formula	vacancy migration energy (lab-measured) [eV]
Si (doubly negative vacancy, cryogenic temperatures, for Si)	0.18
NaCl (from extrinsic-range diffusion, for Na, 623 to 773 K)	0.77
NaCl (anion vacancy, for Cl)	1.2
KCl (cation vacancy, for K)	0.68
Cu (Fm-3m, fcc, monovacancy)	0.72
Au	0.9
KBr (for Br)	0.83
Si (approximate value)	0.3